Laboratory data

Experiment gives Cr (at 162.9 nm, 298 K) an extinction coefficient of 1.23.
Experiment gives Zn (at 398.2 nm, bulk metal) an extinction coefficient of 2.92.